Experimental results

## SiO2 (polycrystal, quartz, average over orientations)
Measured results
thermal conductivity: 7.8 W/(m K)

## Al (99.996% purity, 298 K)
Measured results
thermal conductivity: 237 W/(m K)